Laboratory data

[experimental] Na2SiO3 (at 589 nm, orthorhombic): refractive index = 1.52